Measured properties

## SiC (P63mc, 4H, C-face, hydrogen-terminated before metallization, with Au)
Experimental results
Schottky barrier for electrons: 2.1 eV

## ZnO ((000-1) face, chemically cleaned, air-exposed, with Pt)
Experimental results
Schottky barrier for electrons: 0.72 eV

## SiC (4H, diode labelled 750 C, ideality factor 1.04, with Ti)
Experimental results
Schottky barrier for electrons: 1.3 eV

## ZnO ((000-1) face, chemically treated surface, ideality factor 1.2, with Pt)
Experimental results
Schottky barrier for electrons: 0.72 eV